{"formula": "Na3Sc2P3O12 (R-3c, NASICON, rhombohedral, for Na, 373 K)", "source": "experimental", "activation energy of ionic conduction [eV]": 0.45}
{"formula": "Cu2S (β, sigma*T Arrhenius form, Cu vacancy density 3e18 to 8.4e19 cm-3, for Cu, 423 to 673 K)", "source": "experimental", "activation energy of ionic conduction [eV]": 0.24}
{"formula": "LaF3 (near room temperature, for F)", "source": "experimental", "activation energy of ionic conduction [eV]": 0.43}
{"formula": "NaAl11O17 (beta-alumina, for Na)", "source": "experimental", "activation energy of ionic conduction [eV]": 0.16}
{"formula": "KCl (high-temperature range, from ln(sigma) vs 1/T, 773 to 998 K)", "source": "experimental", "activation energy of ionic conduction [eV]": 2}
{"formula": "AgBr (for Ag, 523 to 692 K)", "source": "experimental", "activation energy of ionic conduction [eV]": 0.95}
{"formula": "RbAg4I5 (approximate value, for Ag)", "source": "experimental", "activation energy of ionic conduction [eV]": 0.07}
{"formula": "Na3Sc2P3O12 (R-3c, NASICON, rhombohedral, for Na, 498 K)", "source": "experimental", "activation energy of ionic conduction [eV]": 0.2}